By experiment, one obtains for MnNi (P4/mmm, CuAu (L1_0) type, for Mn, 77 K) an ordered moment of 4 μB.
By experiment, one obtains for GeNi2O4 (spinel, for Ni) an ordered moment of 2.2 μB.
By experiment, one obtains for Tb3Fe5O12 (garnet, site C'1, for Tb, 208 K) an ordered moment of 1.75 μB.
Measurements on Sr2CuO3 (very low temperature, for Cu) yield an ordered moment of 0.06 μB.
Measurements on ErMn2O5 (Mn3+ site, helical order, for Mn, 1.5 K) yield an ordered moment of 3.6 μB.
By experiment, one obtains for SrMnO3 (Pm-3m, cubic perovskite, for Mn) an ordered moment of 2.6 μB.
By experiment, one obtains for NpCu2Si2 (I4/mmm, ThCr2Si2 type, for Np) an ordered moment of 2 μB.
Measurements on HoCo12B6 (for Ho, 78 K) yield an ordered moment of 2.29 μB.
Measurements on FePt3 (Pm-3m, Cu3Au type, saturation moment, for Fe, 0 K) yield an ordered moment of 3.3 μB.
Measurements on Er6Mn23 (Fm-3m, Th6Mn23 type, 32f1 site, for Mn, 300 K) yield an ordered moment of 1.21 μB.
Measurements on K0.8Fe1.6Se2 (approximate value, for Fe) yield an ordered moment of 3.31 μB.
By experiment, one obtains for UNi2Al3 (hexagonal, approximate, incommensurate spin-density wave, for U) an ordered moment of 0.2 μB.
Measurements on ErFe2Ni (powder, same on 3b, 6c and 18h sites, along c, for Fe, 77 K) yield an ordered moment of 2.3 μB.
Measurements on FeCo (ordered alloy, for Co) yield an ordered moment of 2 μB.
By experiment, one obtains for Ba5Co5FO13 (10H, central octahedral Co3+ site, approximate, for Co) an ordered moment of 0.24 μB.
By experiment, one obtains for MnS (α, low temperature, for Mn) an ordered moment of 5 μB.